Measured properties

Experiment gives Li10Si0.3Sn0.7P2S12 (for Li) an activation energy of ionic conduction of 0.29 eV. Experiment gives CaS (sulfur pressure 1e-6 atm, same value with 1 wt% Y2S3, for Ca, 973 to 1273 K) an activation energy of ionic conduction of 0.45 eV.